ReSi1.75 (lattice part, approximate, 300 K) by measurement -> thermal conductivity 5.5 W/(m K)
Ca3Co4O9 (polycrystal, 300 K) by measurement -> thermal conductivity 1.8 W/(m K)
Al2O3 (alumina, substrate material, 298 K) by measurement -> thermal conductivity 37 W/(m K)
Si3N4 (ceramic) by measurement -> thermal conductivity 21 W/(m K)
CdGeAs2 (I-42d, chalcopyrite, 300 K) by measurement -> thermal conductivity 4.8 W/(m K)
Pt0.826Rh0.174 (293 K) by measurement -> thermal conductivity 36 W/(m K)
La0.875Sr0.125CoO3 (230 K) by measurement -> thermal conductivity 6 W/(m K)
ZrO2 (ceramic, refractory zirconia, 873.2 K) by measurement -> thermal conductivity 2 W/(m K)